Reported measurements

| composition | formation enthalpy [kJ/mol], measured |
|---|---|
| Al4U | -129.7 |
| NdCl3(H2O)6 (monoclinic, 298 K) | -2863 |
| VC (298 K) | -101 |
| BaS (298 K) | -460 |
| LaH2 | -190 |
| CoI2 (298 K) | -86 |
| Fe4N (298 K) | -10.868 |
| CdI2(NH3)6 | -813 |
| SrCO3 (Pnma, strontianite, 298 K) | -1220.1 |
| Al2O3 (corundum, 298 K) | -1675.7 |
| MgAl2O4 (298 K) | -2310.4 |
| MgI2 (298 K) | -367 |
| YI3 (298 K) | -618.2 |
| Co(ClO4)2(H2O)6 (hexagonal) | -2027 |
| TiC (cubic, 298 K) | -183.7 |
| Na2SO4(H2O)10 (298 K) | -4324 |
| PtI4 | -82 |
| Sn (gray, relative to white Sn, 298 K) | -2.09 |
| PtBr4 (298 K) | -141 |
| TlF (orthorhombic, 298 K) | -327 |
| NiS2 (298 K) | -131.4 |
| EuF3 (298 K) | -1636 |
| Na2SeO4(H2O)10 (monoclinic, 298 K) | -4056 |
| Al2O3 (ρ, 298.15 K) | -1657 |
| Co(OH)3 (298 K) | -739 |
| ReSi (298 K) | -52.7 |
| AgCN | 146.02 |
| As2O5 (298 K) | -914.6 |
| ScN (Fm-3m, NaCl type, 298 K) | -297.9 |
| BaBr2 (298 K) | -758 |
| Mg3N2 (Ia-3, 298 K) | -461.1 |
| Mg3(PO4)2 (298 K) | -3745.1 |